{"formula": "Mg2GeO4 (Fd-3m, spinel, 298 K)", "source": "lab-measured", "elastic constant C11 [GPa]": 300}
{"formula": "Na (Im-3m, bcc, extrapolated to 4.2 K from 78-195 K data, 4.2 K)", "source": "lab-measured", "elastic constant C11 [GPa]": 8.5}
{"formula": "C (P63/mmc, graphite)", "source": "lab-measured", "elastic constant C11 [GPa]": 1060}
{"formula": "Mo (bcc, listed beside 0 K calculations)", "source": "lab-measured", "elastic constant C11 [GPa]": 465}
{"formula": "Ir (298 K)", "source": "lab-measured", "elastic constant C11 [GPa]": 599}
{"formula": "Zn4Si2O7(OH)2(H2O) (hemimorphite, 298 K)", "source": "lab-measured", "elastic constant C11 [GPa]": 88}
{"formula": "Na (293 K)", "source": "lab-measured", "elastic constant C11 [GPa]": 7.4}
{"formula": "Ir (cubic, 300 K)", "source": "lab-measured", "elastic constant C11 [GPa]": 580}
{"formula": "GaN (P63mc, wurtzite, 298 K)", "source": "lab-measured", "elastic constant C11 [GPa]": 370}
{"formula": "H2O (ice, 250 K)", "source": "lab-measured", "elastic constant C11 [GPa]": 13}
{"formula": "Cd", "source": "lab-measured", "elastic constant C11 [GPa]": 114}
{"formula": "Ta (Im-3m, bcc)", "source": "lab-measured", "elastic constant C11 [GPa]": 264}
{"formula": "CdSe (hexagonal, class 6mm)", "source": "lab-measured", "elastic constant C11 [GPa]": 74}
{"formula": "MgO (800 K)", "source": "lab-measured", "elastic constant C11 [GPa]": 268}
{"formula": "InSb (298 K)", "source": "lab-measured", "elastic constant C11 [GPa]": 67}
{"formula": "CsBr (220 K)", "source": "lab-measured", "elastic constant C11 [GPa]": 31}
{"formula": "ZnTe (cubic)", "source": "lab-measured", "elastic constant C11 [GPa]": 72}
{"formula": "SiO2 (stishovite, 298 K)", "source": "lab-measured", "elastic constant C11 [GPa]": 453}
{"formula": "Fe (α)", "source": "lab-measured", "elastic constant C11 [GPa]": 237}
{"formula": "NaCl (Fm-3m, rocksalt, adiabatic, 270 K)", "source": "lab-measured", "elastic constant C11 [GPa]": 51}
{"formula": "Mo (293 K)", "source": "lab-measured", "elastic constant C11 [GPa]": 460}
{"formula": "CsI (Pm-3m, CsCl type, 298 K)", "source": "lab-measured", "elastic constant C11 [GPa]": 24}
{"formula": "C (diamond, 293 K)", "source": "lab-measured", "elastic constant C11 [GPa]": 1080}
{"formula": "BaTiO3 (cubic)", "source": "lab-measured", "elastic constant C11 [GPa]": 214}
{"formula": "Si", "source": "lab-measured", "elastic constant C11 [GPa]": 166}
{"formula": "(ZrO2)0.845(Y2O3)0.155 (cubic)", "source": "lab-measured", "elastic constant C11 [GPa]": 398}
{"formula": "MgAl2O4 (Fd-3m, spinel, adiabatic, natural crystal disordered by heating, 23% inversion, 298 K)", "source": "lab-measured", "elastic constant C11 [GPa]": 282}
{"formula": "NH4Cl (solid, 300 K)", "source": "lab-measured", "elastic constant C11 [GPa]": 37}
{"formula": "La3Ga5SiO14 (P321, langasite, 1224 K)", "source": "lab-measured", "elastic constant C11 [GPa]": 172}
{"formula": "HgTe (F-43m, zincblende, 290 K)", "source": "lab-measured", "elastic constant C11 [GPa]": 55}
{"formula": "K0.8Na0.2NbO3 (constant field, [001]c-poled multidomain crystal, effective 4mm symmetry, 298 K)", "source": "lab-measured", "elastic constant C11 [GPa]": 274}
{"formula": "Al2Y", "source": "lab-measured", "elastic constant C11 [GPa]": 171}